Values from experiment

Experiment gives Ba8Cu6Ge40 (calorimetric) a Debye temperature of 306 K.
Experiment gives Al55Li35.8Cu9.2 (Frank-Kasper-type quasicrystal, calorimetric) a Debye temperature of 341 K.
Experiment gives Al (high-T fit to heat capacity near half the Debye temperature, calorimetric) a Debye temperature of 389 K.
Experiments find that Ag (from specific heat at T near half the Debye temperature, calorimetric) has a Debye temperature of 220 K.
Experiments find that KCl (Fm-3m, rock salt, elastic) has a Debye temperature of 224 K.
Experiment gives Zr (fit where Cv is about half the Dulong-Petit value, calorimetric) a Debye temperature of 250 K.
Experiments find that V2O3 (calorimetric, 150 to 273 K) has a Debye temperature of 610 K.
Experiments find that V3Si has a Debye temperature of 530 K.
Experiments find that Zn (calorimetric) has a Debye temperature of 319 K.
Experiment gives VB2 (calorimetric) a Debye temperature of 850 K.
Experiments find that CaF2 (elastic) has a Debye temperature of 500 K.
Experiments find that Pd (Debye fit where heat capacity is half the Dulong-Petit value, calorimetric) has a Debye temperature of 275 K.